Values from experiment

Researchers measured SiC (F-43m, polycrystal, 3C, 293 K) and found that its Debye temperature is 1270 K.
When As2S3 (amorphous, low-temperature limit) is measured, the Debye temperature is 165 K.
Researchers measured Ir (fcc) and found that its Debye temperature is 410 K.
Researchers measured KCl (low-temperature value) and found that its Debye temperature is 230 K.
When KCl (Fm-3m, rock salt, from room-temperature elastic constants, Hill average, elastic, 298 K) is measured, the Debye temperature is 230 K.
When Cu is measured, the Debye temperature is 350 K.
When Na (bcc, 298 K) is measured, the Debye temperature is 155 K.
When Li (fit where heat capacity is half the Dulong-Petit value, calorimetric) is measured, the Debye temperature is 400 K.